Measurements on Lu3Al5O12 (Ce-doped) yield a density of 6.7 g/cm³.
Measurements on LaS2 (293 K) yield a density of 4.8 g/cm³.